composition, source, density [g/cm³]
"MnNb2O6 (Pbcn, columbite)", measured, 5.3
"(NH4)6Zr2(OH)2(CO3)6(H2O)3 (P21/c, X-ray density)", measured, 1.8
Fe2Ti3O9 (hexagonal Fe2O3·3TiO2 mineral), measured, 4.2
AgCl, measured, 5.6